Te (hexagonal, intrinsic, 300 K) was studied experimentally, and its electron mobility equals 1000 cm²/(V s).